Na2HPO4(H2O)7 (at 589 nm, anisotropic crystal) was studied experimentally, and its refractive index equals 1.4.